Laboratory data

compound & method & electron affinity [eV] \\
\hline
ZnSe (F-43m, zincblende) & experiment & 4.09 \\
ZnO (hexagonal) & experiment & 4.57 \\
AlN (clean surface, approximate) & experiment & 1.9 \\
Ge & experiment & 4.2 \\
Si (clean surface in UHV, approximate) & experiment & 4.2 \\
LiF (film, 15 nm nanocrystalline film on Si(001), not epitaxial) & experiment & 1 \\
CdSe (P63mc, wurtzite, 300 K) & experiment & 4.95 \\
GaN & experiment & 3.3 \\
SiC (F-43m, 3C, 300 K) & experiment & 4.12 \\
SiC (4H) & experiment & 3.7 \\
BaTiO3 (conduction band minimum relative to vacuum) & experiment & 3.82 \\
Si (diamond) & experiment & 4.04 \\
GaP (cubic) & experiment & 3.8 \\
Si (undoped, 300 K) & experiment & 4.05 \\
GaSb (revised for more recent band gap values) & experiment & 4.03 \\
Ge (300 K) & experiment & 4 \\
InN (P63mc, wurtzite) & experiment & 5.8 \\
Cs2O (film, n-doped surface layer) & experiment & 0.6 \\
GaP ((100) face, cleaned and annealed surface) & experiment & 3.4 \\
CuSbS2 (film, chalcostibite) & experiment & 3.43 \\
ZnS (P63mc, wurtzite) & experiment & 3.9 \\
GaN & experiment & 3.5 \\
Na2KSb (p-type) & experiment & 0.7 \\
BaO & experiment & 1.3 \\